Laboratory data

[measured] Gd2Fe14B (4e site, for Fe, 4.2 K): hyperfine field = 32 T
[measured] Eu3Fe5O12 (garnet, second of two Eu3+ sites, for Eu): hyperfine field = 57 T
[measured] La0.75Ca0.25Mn0.955Fe0.045O3 (first of three sextets, for Fe, 4.2 K): hyperfine field = 53 T
[measured] FePO4 (α, Fe(III) site, for Fe, 4.2 K): hyperfine field = 51 T